For dimanganese boride, the band gap is zero. What is the band gap of hafnium diboride? It has none, as it is a metal. Cerium nickel borocarbide is a metallic conductor, and has no band gap. What is the band gap of yttrium palladium borocarbide? It has none, as it is a metal.